Laboratory data

[experimental] NaSe (298 K): standard entropy = 62.8 J/(mol K)
[experimental] BaCrO4 (orthorhombic): standard entropy = 156 J/(mol K)
[experimental] Tb (298 K): standard entropy = 73.3 J/(mol K)
[experimental] CuBr2 (298.15 K): standard entropy = 129 J/(mol K)
[experimental] MnSiO3 (rhodonite, 298.15 K): standard entropy = 100.5 J/(mol K)
[experimental] Cu3P (298 K): standard entropy = 119.3 J/(mol K)
[experimental] CoSeO3(H2O)2 (298 K): standard entropy = 245.1 J/(mol K)
[experimental] Cr3C2 (298 K): standard entropy = 85.5 J/(mol K)
[experimental] Ta2C (298 K): standard entropy = 83.3 J/(mol K)
[experimental] SrSO4 (Pnma, celestine, 298 K): standard entropy = 121.7 J/(mol K)
[experimental] FeCO3 (siderite, 298 K): standard entropy = 92.9 J/(mol K)
[experimental] LiBr (298 K): standard entropy = 74.1 J/(mol K)
[experimental] Ca3(PO4)2 (298 K): standard entropy = 241 J/(mol K)
[experimental] CuSO4 (298.15 K): standard entropy = 109.05 J/(mol K)
[experimental] TiO2 (298 K): standard entropy = 50.25 J/(mol K)
[experimental] Pb4O3(SO4) (298 K): standard entropy = 340.58 J/(mol K)
[experimental] AlI3: standard entropy = 189.54 J/(mol K)
[experimental] BaWO4 (tetragonal): standard entropy = 152 J/(mol K)
[experimental] LiHF2: standard entropy = 71 J/(mol K)
[experimental] P (cubic P4, 298 K): standard entropy = 41 J/(mol K)
[experimental] K2S2O8 (298 K): standard entropy = 278.7 J/(mol K)
[experimental] AsS (α, realgar, 298.15 K): standard entropy = 63.5 J/(mol K)
[experimental] Pb(BO2)2 (298 K): standard entropy = 130.5 J/(mol K)
[experimental] VI2: standard entropy = 143.1 J/(mol K)
[experimental] CaUO4 (298.15 K): standard entropy = 121.1 J/(mol K)
[experimental] BaTiO3 (298 K): standard entropy = 107.95 J/(mol K)
[experimental] Ti (298 K): standard entropy = 30.65 J/(mol K)
[experimental] NaAlSiO4 (nepheline, adjusted for consistency with phase equilibria, 298 K): standard entropy = 124.35 J/(mol K)
[experimental] Os (hcp, 298 K): standard entropy = 32.6 J/(mol K)
[experimental] Sn (white tin, 298 K): standard entropy = 51.46 J/(mol K)
[experimental] MgS (298.15 K): standard entropy = 50.33 J/(mol K)
[experimental] NaBr(H2O)2 (P21/c, 298 K): standard entropy = 179 J/(mol K)